Measured properties

By experiment, one obtains for CuS (from alpha sulfur) a formation enthalpy of -11.6 kcal/mol. Measurements on PtI4 (298 K) yield a formation enthalpy of -21.6 kcal/mol. By experiment, one obtains for FeSiO3 (298 K) a formation enthalpy of -285.89 kcal/mol. By experiment, one obtains for NH4Cl (II, 298 K) a formation enthalpy of -75.38 kcal/mol. Measurements on CaMg(CO3)2 (298 K) yield a formation enthalpy of -558.8 kcal/mol. By experiment, one obtains for Mg2SiO4 a formation enthalpy of -520 kcal/mol. By experiment, one obtains for PbTe (altaite) a formation enthalpy of -16.7 kcal/mol. Measurements on Ni(OH)2 (precipitated solid, 291 K) yield a formation enthalpy of -129.8 kcal/mol. By experiment, one obtains for TiSi (298 K) a formation enthalpy of -39.2 kcal/mol. By experiment, one obtains for TiO2 (298 K) a formation enthalpy of -218 kcal/mol. Measurements on NbCl3 (298 K) yield a formation enthalpy of -139 kcal/mol. Measurements on SrO yield a formation enthalpy of -141.2 kcal/mol. Measurements on PbB4O7 (polycrystal, 298 K) yield a formation enthalpy of -683 kcal/mol. By experiment, one obtains for BaSiO3 (298 K) a formation enthalpy of -389.18 kcal/mol. By experiment, one obtains for K2Si2O5 (γ, 298 K) a formation enthalpy of -593.5 kcal/mol. Measurements on H2SeO3 (298 K) yield a formation enthalpy of -126.5 kcal/mol. By experiment, one obtains for Sr3Al2O6 (298 K) a formation enthalpy of -844.79 kcal/mol. By experiment, one obtains for Fe2N (ζ orthorhombic) a formation enthalpy of -0.9 kcal/mol. By experiment, one obtains for MgO (microcrystalline, 298 K) a formation enthalpy of -142.92 kcal/mol. By experiment, one obtains for P (amorphous, red, relative to white phosphorus) a formation enthalpy of -1.8 kcal/mol. By experiment, one obtains for HfCl4 (298 K) a formation enthalpy of -236.66 kcal/mol. Measurements on CaSO4 (Cmcm, anhydrite, 298 K) yield a formation enthalpy of -342.4 kcal/mol. Measurements on Sr2SiO4 (298 K) yield a formation enthalpy of -549.99 kcal/mol. Measurements on Ag2MoO4 (298 K) yield a formation enthalpy of -200.5 kcal/mol.